compound & method & longitudinal speed of sound [m/s] \\
\hline
Si (along [110]) & experiment & 9134 \\
Be (P63/mmc, polycrystal, hcp) & experiment & 12678 \\
TiS2 (polycrystal, textured polycrystal, in the basal plane) & experiment & 5284 \\
U (α) & experiment & 3370 \\
Nb4AlC3 (approximate, highly textured sample) & experiment & 7700 \\
Zn4Si2O7(OH)2(H2O) (hemimorphite, near a-c plane; along = direction cosines, along [-0.576,0.022,-0.817], 298 K) & experiment & 5766 \\
LiNbO3 (quasi-longitudinal wave, along 36° rotated y-cut) & experiment & 7400 \\
LiNbO3 (Z cut, along c) & experiment & 7330 \\